| formula | Debye temperature [K], lab-measured |
|---|---|
| Al2O3 (hexagonal) | 1030 |
| NaBr (limit as T approaches 0 K) | 225 |
| Si (from room-temperature elastic moduli, elastic, 298 K) | 649 |
| Pd (low temperature, calorimetric) | 275 |
| KBr (low-temperature value, near 0 K) | 174 |
| Mo (calorimetric) | 425 |
| Ga (orthorhombic) | 320 |
| Ga (fit where heat capacity is half the Dulong-Petit value, calorimetric) | 240 |
| Ti (low-temperature limit, calorimetric) | 430 |
| CsBr (Pm-3m, CsCl structure, low-temperature limit, elastic, 0 K) | 149.5 |
| Yb (β, value at 0 K, calorimetric) | 109 |
| Ba8Al8Ge38 (resistivity) | 330 |
| Ga (calorimetric) | 326 |
| C (graphite, pyrolytic graphite) | 800 |
| AgCl (Debye fit near T = 0.3 theta, calorimetric) | 180 |
| Ge (Fd-3m, diamond) | 348 |